Values from experiment

composition & method & monoclinic angle β [°] \\
\hline
NaAlSi2O6 (polycrystal, jadeite, recovered from high pressure, in multiphase aggregate) & experiment & 107.31 \\
La2Ni5B4 (298 K) & experiment & 125.2 \\
CrI3 (AlCl3 type) & experiment & 109.04 \\
NbSe2Br2 (monoclinic) & experiment & 113.9 \\
KAl2(AlSi3O10)(OH)2 (muscovite) & experiment & 95.78 \\
CaNa2(SO4)2 (glauberite) & experiment & 112 \\
Al11Cr2 (monoclinic) & experiment & 122.2 \\
Ba0.97(Mg2.23Li0.77)(Si2.84Al1.10)O9.90F2.08 (mica-1M) & experiment & 100.13 \\
Ca2SnAl2Si6O16(OH)6 (eakerite) & experiment & 101.3 \\
SrAl(OH)F4(H2O) (tikhonenkovite) & experiment & 102.43 \\
BeKPO4 (room-temperature form, tridymite-like) & experiment & 90 \\
Ca4Al8Si16O48(H2O)16 (laumontite) & experiment & 113.2 \\